formula & method & diffusion prefactor D0 [cm²/s] \\
\hline
Cu (tracer, for Au, 1023 to 1273 K) & experiment & 0.1 \\
Si (for Ga) & experiment & 225 \\
Ag2S (powder, β, for Ag, 298 to 343 K) & experiment & 0.0093 \\
Be (for Ag, in the basal plane, 929 to 1170 K) & experiment & 1.76 \\
Au (for Fe, 700 to 950 K) & experiment & 0.082 \\
Na2Si4O9 (amorphous, glass, self-diffusion, for Na, 543 to 713 K) & experiment & 0.00665 \\
Mo (for C, 1533 to 2283 K) & experiment & 0.01 \\
PbSe (doped 0.5 mol% Bi2Se3, for Pb) & experiment & 0.045 \\
Al0.3Ga0.7As (film, Si-pulse-doped layers, rapid lamp and furnace annealing, for Si) & experiment & 1e-08 \\
Ta (for O) & experiment & 0.03 \\
Fe3O4 (polycrystal, composition Fe2.993O4, for Fe, 1023 to 1273 K) & experiment & 5.2 \\
Zr0.95Mo0.05 (polycrystal, for Zr, 1473 to 1773 K) & experiment & 0.0064 \\
Fe0.9944Al0.0056 (for Fe, 973 to 1173 K) & experiment & 0.17 \\
V (Im-3m, bcc, for N) & experiment & 0.042 \\
Fe (Im-3m, polycrystal, α, ferromagnetic, for P, 932 to 1057 K) & experiment & 138000 \\
Si (interstitial diffusion, for O, 1573 K) & experiment & 0.21 \\
Fe (bcc, for N) & experiment & 0.0047 \\
Cu0.92Be0.08 (for Be) & experiment & 0.0318 \\
Au0.525Cd0.475 (115Cd tracer, for Cd, 627 to 873 K) & experiment & 1.36 \\
NaF (Fm-3m, NaCl type, for F, 903 to 1213 K) & experiment & 40000 \\
Ti0.9Nb0.1 (for Nb, 1073 to 1523 K) & experiment & 0.00068 \\
Cu (polycrystal, for Ni) & experiment & 1.7 \\
InAs (for Au, 873 to 1173 K) & experiment & 0.0058 \\
Bi2O3 (for Bi, 873 to 973 K) & experiment & 4.29e-06 \\